Reported measurements

compound	shear modulus (measured) [GPa]
MgO (along [111])	114
BaSnO3 (ceramic, 95% dense, 298 K)	99.9
Cr (bcc)	120
Al (quasi-isotropic, 298 K)	26.11
Be (P63/mmc, polycrystal, hcp, hot extruded from powder, textured, 298 K)	145
U (approximate value)	76
Mg (polycrystal, drawn, annealed)	16.2
Ti3AlCN	137
MgO (derived from single-crystal elastic compliances, along [111], 298 K)	113.9
LaPO4 (monazite)	52
Ag (fcc, 293 K)	26
Ni (polycrystal, 99.5% commercial purity)	75.8
RbMnF3 (Pm-3m, perovskite, Hill average of measured single-crystal constants, 300 K)	34.1
Au (quasi-isotropic, 298 K)	26.68
AgCl (rocksalt)	8.1
W (polycrystal, bcc)	160
Cs2S2O6 (hexagonal, Hill average of single-crystal constants, 293 K)	7.66
HfC0.967 (ceramic, hot-pressed, 3% porosity, adjusted to zero porosity, 298 K)	193
Zn (along 41.8 deg from c)	27.262
Cu (polycrystal, hard-drawn)	44
Gd (P63/mmc, hcp, 293 K)	22.3
MgAl2O4	108
Mg (representative value)	16.5
CaMgSi2O6 (clinopyroxene, 298 K)	67
V (293 K)	46.9
MgAl2O4 (spinel)	116.5
Mo (Im-3m, bcc)	126
Pd80Si20 (amorphous, 293 K)	35.5
Fe2O3 (polycrystal, trigonal, isotropic average from single-crystal data, 293 K)	93
Ca3Ga2Ge3O12 (Ia-3d, garnet, average from measured elastic constants)	71
Al2SiO5 (sillimanite, isotropic average, 298 K)	91.5
Al (approximate engineering value)	26